Experimental results

formula & method & saturation moment per atom [μB] \\
\hline
MnSi (P213, below Curie temperature) & experiment & 0.2 \\
Co0.958Mn0.042 & experiment & 1.53 \\
SrFe12O19 (M-type hexaferrite) & experiment & 0.644 \\
Ho2Fe17C2.5 (P63/mmc, Th2Ni17 type, C content approximate, 4.2 K) & experiment & 0.814 \\
ThCo5 (0 K) & experiment & 0.783 \\
MnFe2O4 (Fd-3m, ceramic, spinel, extrapolated to 0 K, fired at 1400 C, same for oxygen pressures 2e-4 to 2e-1 atm, 0 K) & experiment & 0.654 \\
La0.85Sr0.15MnO3 (perovskite) & experiment & 0.84 \\
Er2Fe17C2.5 (P63/mmc, Th2Ni17 type, C content approximate, 4.2 K) & experiment & 0.833 \\
GdCo3.55 (amorphous, film, low-temperature saturation value M(0)) & experiment & 0.266 \\
Gd2Fe14C & experiment & 1.06 \\
GdRh2 (Fd-3m, cubic Laves) & experiment & 2.27 \\
MnCr2O4 (measured at 10 kOe, 4.2 K) & experiment & 0.171 \\
FeRh (Pm-3m, polycrystal, CsCl-type, 52.0 at.% Rh; high-temperature ferromagnetic phase, extrapolated to 0 K) & experiment & 1.85 \\
Fe0.9Ni0.1 & experiment & 2.26 \\
Ni0.983Cr0.017 & experiment & 0.53 \\
Mg1.3Fe1.4Ti0.3O4 (Fd-3m, polycrystal, spinel, slowly cooled) & experiment & 0.171 \\
MnFeGaO4 (spinel, slowly cooled) & experiment & 0.0786 \\
La0.70Sr0.30MnO3 (low temperature) & experiment & 0.72 \\
Mn5Sn3 (hexagonal NiIn type) & experiment & 0.769 \\
Ti0.95Fe0.05O2 (P42/mnm, film, rutile, vacuum annealed, oxygen deficient, on sapphire) & experiment & 0.008 \\
Fe (film, bct, 0.6 nm film on MgO(001), Au capped, 40 K) & experiment & 2.2 \\
Mn2Sb (P4/nmm, 298 K) & experiment & 0.393 \\
UGa2 (polycrystal) & experiment & 0.783 \\
NpRe2 (P63/mmc, MgZn2 type) & experiment & 0.3 \\
Ho0.24Y2.76Fe5O12 (spontaneous magnetisation, along [111], 2 K) & experiment & 0.174 \\
MnFe2O4 (Fd-3m, polycrystal, spinel, quenched from 1150 C, inversion 0.11-0.12, 4.2 K) & experiment & 0.641 \\
Ni (fcc) & experiment & 0.62 \\
LaCo12B6 (R-3m, at 5 T, 5 K) & experiment & 0.285 \\
Li0.5Fe1.75Cr0.75O4 (spinel) & experiment & 0.193 \\
SmCo12B6 (R-3m, at 2 T, 4 K) & experiment & 0.358 \\
La0.6Pb0.4MnO3 (extrapolated to 0 K, 0 K) & experiment & 0.736 \\
Co3B (printed per 3d atom) & experiment & 0.84 \\